Reported measurements

compound, source, elastic constant C12 [GPa]
"(Pb0.94Sr0.06)(Ti0.47Zr0.53)O3 (ceramic, poled ceramic, constant field)", experimental, 77.8
"(Fe0.46Mn0.54)3Al2Si3O12 (Ia-3d, garnet)", experimental, 112.3